Laboratory data

According to lab measurements, Hg2ClO (C2/c, at 589 nm, terlinguaite, least principal value) has a refractive index of 2.35.

According to lab measurements, Ge2Sb2Te5 (film, at 780 nm, crystalline, 298 K) has a refractive index of 4.7.

According to lab measurements, GaP (at 207 nm, 300 K) has a refractive index of 1.709.

According to lab measurements, Cu2O (film, at 632.8 nm, electrochemically grown oxide about 14 A thick on Cu, in pH 12 KOH; wavelength not reported, assumed) has a refractive index of 2.6.

According to lab measurements, Ca2SiO4 (P21/c, at 589 nm, β (larnite), natural, greatest principal value) has a refractive index of 1.73.

In the laboratory, Li2BeF4 (at 589 nm, middle principal value) shows a refractive index of 1.34.

According to lab measurements, K2Cu(SO4)2(H2O)6 (P21/c, at 589 nm, cyanochroite, greatest principal value) has a refractive index of 1.502.

In the laboratory, KGaGe3O8 (at 589 nm, feldspar, greatest principal value) shows a refractive index of 1.628.

According to lab measurements, YVO4 (I41/amd, in the basal plane) has a refractive index of 1.958.

According to lab measurements, Ca4B10O19(H2O)7 (at 589 nm, priceite, natural, Oregon, middle principal value) has a refractive index of 1.591.

In the laboratory, KH2AsO4 (I-42d, at 589 nm, tetragonal, along c) shows a refractive index of 1.5179.

In the laboratory, LiAlSi2O6 (at 589 nm, greatest principal value) shows a refractive index of 1.662.

According to lab measurements, CaAl2Si2O8 (anorthite, average over directions, visible) has a refractive index of 1.585.

In the laboratory, LiB3O5 (Pna21, at 1100 nm, middle principal value) shows a refractive index of 1.59.

In the laboratory, ZnS (at 600 nm, hexagonal, 6mm, along c) shows a refractive index of 2.368.

According to lab measurements, Rh (at 660 nm) has a refractive index of 1.81.

In the laboratory, CaF2 (polycrystal, at 10000 nm) shows a refractive index of 1.3002.

In the laboratory, Al2SiO5 (P-1, at 589 nm, kyanite, 0.003 Fe per formula unit, least principal value) shows a refractive index of 1.714.

According to lab measurements, ZrO2 (film, visible range, packing density about 0.93) has a refractive index of 2.01.

In the laboratory, Mg3B7O13Cl (at 589 nm, boracite, single listed index) shows a refractive index of 1.667.

In the laboratory, ZnS (at 5000 nm, Cleartran grade, 298 K) shows a refractive index of 2.243.

According to lab measurements, BaTiO3 (tetragonal, along c) has a refractive index of 2.364.

In the laboratory, Cu2ZnSnS4 (at 1549.8 nm, 300 K) shows a refractive index of 2.694.

In the laboratory, Cr2O3 (R-3c, eskolaite, approximate value) shows a refractive index of 2.5.

In the laboratory, Fe7Si8O22(OH)2 (C2/m, at 589 nm, grunerite, least principal value) shows a refractive index of 1.69.

In the laboratory, BaTiGe3O9 (at 589 nm, hexagonal, benitoite-like superstructure, quenched, along c, 298 K) shows a refractive index of 1.886.

In the laboratory, BeF2 (at 590 nm) shows a refractive index of 1.33.

In the laboratory, ZnSe (wavelength given as 500-600 nm) shows a refractive index of 2.66.

In the laboratory, Mg (at 630 nm, massive metal) shows a refractive index of 0.4.

In the laboratory, NaClO4 (orthorhombic, single listed value) shows a refractive index of 1.4617.

In the laboratory, LiYF4 (at 578 nm, undoped, along c) shows a refractive index of 1.477.

According to lab measurements, Se (at 488 nm, along c) has a refractive index of 4.37.